Eu (298 K) | measured | density 5.2 g/cm³
Cu7.52GeSe5.52I0.48 (cubic, calculated from lattice parameters) | measured | density 6.2 g/cm³
B2O3 (amorphous, glass, water-free reference density) | measured | density 1.8 g/cm³
MgAlBO4 (sinhalite, natural gem, from specific gravity) | measured | density 3.5 g/cm³
CdIn2Te4 (I-4) | measured | density 5.9 g/cm³
Fe0.255Co0.246Ni0.496Mn0.003 | measured | density 8.6 g/cm³
SiO2 (amorphous, film, TEOS deposition at 700 C) | measured | density 2.2 g/cm³
Zr0.8007Yb0.1993O1.90035 (Fm-3m, fluorite) | measured | density 6.8 g/cm³
ThSiO4 (P21/c, huttonite) | measured | density 7.2 g/cm³
TiBe2 | measured | density 3.2 g/cm³
Fe3(SiFe)O5(OH)4 (cronstedtite, printed as specific gravity) | measured | density 3.4 g/cm³
Co (293 K) | measured | density 8.7 g/cm³